{"formula": "Tb3Ga5O12 (Ia-3d, garnet)", "source": "lab-measured", "static permittivity": 12}
{"formula": "Sr3ZnNb2O9 (ceramic, perovskite, at 9.2 GHz)", "source": "lab-measured", "static permittivity": 40}